Values from experiment

According to lab measurements, Ni (polycrystal, nanocrystalline, 17 nm grains, ball-milled, fully dense) has a Young's modulus of 217 GPa.
According to lab measurements, MoSi2 (ceramic, about 5% porosity) has a Young's modulus of 405 GPa.